Values from experiment

formula, source, melting point [°C]
Pt2Al3, experimental, 1521
MoAl12 (incongruent), experimental, 706
CoCl2 (approximate), experimental, 725
"Ga (orthorhombic, triple point)", experimental, 29.767
Rb2TiCl6 (above 1 atm decomposition temperature), experimental, 686
Ni (rounded to nearest 10 C), experimental, 1450
(NH4)2S2O7 (monoclinic), experimental, 90
Ni2P, experimental, 1098
FeTiO3, experimental, 1390
"P2O5 (Pnma, orthorhombic)", experimental, 580
Hg (solid), experimental, -38.4
NH4NO3 (solid), experimental, 167
ReF6, experimental, 18.5
AgInSe2, experimental, 777
VAl10 (incongruent), experimental, 670
UO2 (ceramic), experimental, 2800
MgF2, experimental, 1253
Sr(OH)2, experimental, 460
Na6Si8O19 (incongruent), experimental, 808
UO2 (fluorite), experimental, 2800
Na2B4O7(H2O)10, experimental, 60.6
Ag3AsO3 (melt decomposes), experimental, 150
PbWO4, experimental, 1130
"Mg2SiO4 (ceramic, sintered, bulk density 2.8 g/cm3)", experimental, 1885